Experimental results

[experimental] Fe0.9205Al0.0795 (polycrystal, for Fe): activation energy of diffusion = 60 kcal/mol
[experimental] Ag (polycrystal, for Tl, 917 to 1074 K): activation energy of diffusion = 37.9 kcal/mol
[experimental] Cu (infinite dilution, for As): activation energy of diffusion = 42 kcal/mol
[experimental] Ce (polycrystal, δ, for Ce, 992 to 1044 K): activation energy of diffusion = 21.5 kcal/mol
[experimental] Sn (for Ag, along c, 408 to 498 K): activation energy of diffusion = 12.3 kcal/mol
[experimental] Ti (polycrystal, β, second of two Arrhenius terms, for Mo, 1173 to 1873 K): activation energy of diffusion = 73 kcal/mol
[experimental] Co0.89Ni0.11 (polycrystal, ferromagnetic region, for Co, 1137 to 1321 K): activation energy of diffusion = 67.1 kcal/mol
[experimental] Ag (Fm-3m, fcc, for Ag, 873 to 1221 K): activation energy of diffusion = 45.5 kcal/mol
[experimental] Zn (for Zn, in the basal plane): activation energy of diffusion = 26 kcal/mol
[experimental] Li (polycrystal, 92.5% purity, for Na, 325 to 449 K): activation energy of diffusion = 12.61 kcal/mol
[experimental] V (Im-3m, bcc, non-Arrhenius overall; lower of two activation energies, for V): activation energy of diffusion = 72.5 kcal/mol
[experimental] Ag0.524Zn0.476 (polycrystal, for Ag, 673 to 883 K): activation energy of diffusion = 17.6 kcal/mol